Experimental results

- NH4NO3 (ammonia niter, 298 K): standard entropy (experimental) 151 J/(mol K)